Experiments find that WTe2 (orthorhombic) has a melting point of 1020 °C. Experiments find that Os (approximate) has a melting point of 3040 °C. Experiments find that CeO2 (face-centered cubic) has a melting point of 2600 °C. Experiments find that VC has a melting point of 2730 °C. Experiments find that Gd5Si3 (solidification temperature) has a melting point of 1545 °C. Experiments find that Pd0.44Ni0.56 (congruent, approximate) has a melting point of 1237 °C. Experiments find that K2PuCl5 (incongruent) has a melting point of 611 °C. Experiments find that Tb (β) has a melting point of 1355 °C. Experiments find that RbSn2Br5 (congruent) has a melting point of 292 °C. Experiments find that ZrGe2 (incongruent, peritectic) has a melting point of 1520 °C. Experiment gives AgReO4 (I41/a) a melting point of 430 °C. Experiments find that BaTe has a melting point of 1527 °C. Experiments find that Cu2MnSiSe4 (orthorhombic, incongruent) has a melting point of 888 °C. Experiment gives CaSO4 (α, approximate) a melting point of 1450 °C. Experiment gives K2MnO3 a melting point of 1100 °C. Experiments find that GaAs (F-43m, zincblende) has a melting point of 1250 °C. Experiments find that CrCl3(H2O)6 has a melting point of 83 °C. Experiments find that CePt3Si (P4mm, tetragonal P4mm, approximate) has a melting point of 1390 °C. Experiment gives OSNCl a melting point of -80 °C. Experiments find that Sn2BiCl7 has a melting point of 230 °C. Experiments find that Fe2NiO4 (spinel) has a melting point of 1650 °C. Experiments find that Te (silver-white) has a melting point of 450 °C. Experiments find that Ti3B4 (Immm, Ta3B4 type, incongruent) has a melting point of 2200 °C. Experiments find that Ba(OH)2(H2O)8 (monoclinic) has a melting point of 77.9 °C.